Laboratory data

[measured] LaTiO3 (perovskite, canted antiferromagnet): Néel temperature = 125 K
[measured] Sr2CuO2Cl2 (tetragonal, approximate): Néel temperature = 250 K